For NbTe₄, the band gap is zero. NbSe₂ has no band gap: it is a metal. Nb₃Be is metallic, so its band gap is 0 eV. The accepted value for the band gap of NbS₃ (P21/m) is 0.38 eV.